Laboratory data

Experiments find that NaScGe2O6 (monoclinic cell) has a unit cell of a = 10.12 Å, b = 9.14 Å.

Experiments find that Fe3Cr4C3 (P63mc) has a unit cell of a = 6.9 Å, c = 4.52 Å.